Reported measurements

Measurements on Co (polycrystal, paramagnetic region, for Ni, 1465 to 1570 K) yield a diffusion prefactor D0 of 0.1 cm²/s.
Measurements on Zr (β, for H, 1073 to 1373 K) yield a diffusion prefactor D0 of 0.007 cm²/s.